[measured] TbMo6Se8: superconducting temperature = 5.7 K